CaAlBO4 (Ccc2, mean distance in coordination polyhedron, for Ca-O) | experimental | bond length 2.41 Å
Na2Mn3Cl8 (R-3m, powder, longer of two Na-Cl distances, for Na-Cl, 300 K) | experimental | bond length 2.957 Å
Na2SO4 (Cmcm, III, longer of two S-O bonds, for S-O) | experimental | bond length 1.485 Å
Fe2Mo6S8 (mean distance within Mo6 cluster, for Mo-Mo) | experimental | bond length 2.71 Å
SrGa2Si2O8 (C2/c, feldspar (celsian-like), mean, for Ga-O) | experimental | bond length 1.821 Å
ErMoB3 (P21/m, for Mo-B) | experimental | bond length 2.28 Å
Li2Si2O5 (α, average, bridging O (Si-O-Si), for Si-O) | experimental | bond length 1.65 Å
ScPO4 (pretulite, for P-O) | experimental | bond length 1.534 Å
KZnF3 (for Zn-F) | experimental | bond length 2.03 Å
Y2SiO5 (X1, monoclinic, average over Y1 site (nine-coordinated), for Y-O) | experimental | bond length 2.456 Å
Fe83B17 (amorphous, for Fe-Fe) | experimental | bond length 2.56 Å
UO2 (Fm-3m, uraninite, mean over 8-fold cation site, all equal, for U-O) | experimental | bond length 2.368 Å
V3O5 (mean in octahedron 1 (V1-V2), for V-O) | experimental | bond length 1.999 Å
Ni3Se2 (for Ni-Se) | experimental | bond length 2.36 Å
FeF2 (rutile type, the four equal bonds of the octahedron, for Fe-F) | experimental | bond length 2.118 Å
Gd9.33(SiO4)6O2 (apatite, mean over SiO4 tetrahedron, for Si-O) | experimental | bond length 1.64 Å
Fe (Im-3m, bcc, for Fe-Fe, 298 K) | experimental | bond length 2.481 Å
La0.7Ba0.2Na0.1MnO3 (powder, rhombohedral, for Mn-O, 298 K) | experimental | bond length 1.968 Å
Rb2ZrF6 (for Zr-F) | experimental | bond length 2.04 Å
NiP2 (C2/c, PdP2 type, one of two distances, for P-P, 298 K) | experimental | bond length 2.219 Å
DyAl (DyAl type, oP16, for Dy-Al) | experimental | bond length 3.04 Å
Ca(BO2)2 (Pbcn, shortest of three B-O distances, for B-O) | experimental | bond length 1.32 Å
TiS3 (P21/m, ZrSe3 type, variant B, intrachain chalcogen pair, for S-S) | experimental | bond length 2.038 Å
CuCrO4 (Cmcm, shorter of two distances, for Cu-O) | experimental | bond length 2.05 Å
AgTlTe2 (film, AgTlTe2 type (tI8), for Tl-Te) | experimental | bond length 3.39 Å
GdCo2 (Laves phase, for Co-Co) | experimental | bond length 2.57 Å
Ba (bcc, for Ba-Ba) | experimental | bond length 4.34 Å
NdAl3(BO3)4 (R32, B(2)-O(2), for B-O) | experimental | bond length 1.429 Å
Ar (solid, for Ar-Ar) | experimental | bond length 3.83 Å
NaHgCl3(H2O)2 (Pnma, orthorhombic, shorter of two short bonds, for Hg-Cl) | experimental | bond length 2.35 Å
CuFeS2 (I-42d, chalcopyrite, for Cu-S) | experimental | bond length 2.32 Å
Mg2P2O7 (P21/c, α, mean over five-coordinated metal site, for Mg-O, 298 K) | experimental | bond length 2.04 Å